Experimental results

## Ca3Al2(SiO4)3 (Ia-3d, grossularite garnet, specimen 3, 313 K)
Experimental results
linear thermal expansion coefficient: 6.84 10⁻⁶/K

## Au (323 K)
Experimental results
linear thermal expansion coefficient: 14.38 10⁻⁶/K

## SiO2 (amorphous, fused silica, differential measurement combined with reference sample's absolute expansion, 298 to 313 K)
Experimental results
linear thermal expansion coefficient: 0.486 10⁻⁶/K

## Cu0.92Sn0.08 (470 K)
Experimental results
linear thermal expansion coefficient: 20.45 10⁻⁶/K

## SiC (F-43m, polycrystal, cubic (β), CVD material, 293 K)
Experimental results
linear thermal expansion coefficient: 2.47 10⁻⁶/K

## MgTi1.6Zr0.4O5 (pseudobrookite, Cmcm setting, along b, 293 to 793 K)
Experimental results
linear thermal expansion coefficient: 11 10⁻⁶/K

## B4C (ceramic, rhombohedral, indicative value, 298 to 1273 K)
Experimental results
linear thermal expansion coefficient: 4.5 10⁻⁶/K

## Y3Fe4.3Al0.7O12 (polycrystal, 623 K)
Experimental results
linear thermal expansion coefficient: 10 10⁻⁶/K

## C (film, diamond, CVD diamond)
Experimental results
linear thermal expansion coefficient: 1.2 10⁻⁶/K

## K2SO4 (along a, 273 K)
Experimental results
linear thermal expansion coefficient: 36.16 10⁻⁶/K

## Al (polycrystal, commercial purity (1100), 293 to 573 K)
Experimental results
linear thermal expansion coefficient: 25.6 10⁻⁶/K

## La0.9Sr0.1CrO3 (perovskite, in wet H2, oxygen content 3-delta, 320 to 1270 K)
Experimental results
linear thermal expansion coefficient: 9.8 10⁻⁶/K

## Ce0.9Zr0.1O2 (Fm-3m, fluorite, 293 to 1473 K)
Experimental results
linear thermal expansion coefficient: 13.7 10⁻⁶/K

## Cu (commercial-purity tough-pitch copper)
Experimental results
linear thermal expansion coefficient: 16.8 10⁻⁶/K

## Au (273.15 to 873.15 K)
Experimental results
linear thermal expansion coefficient: 15.583 10⁻⁶/K

## Al (473 K)
Experimental results
linear thermal expansion coefficient: 24.3 10⁻⁶/K